{"formula": "ReCl4 (from chi*T after subtracting temperature-independent term 230e-6, for Re, 215 K)", "source": "measured", "effective paramagnetic moment [μB]": 1}
{"formula": "N2H6FeF5 (powder, Curie-Weiss fit above 320 K, for Fe)", "source": "measured", "effective paramagnetic moment [μB]": 6}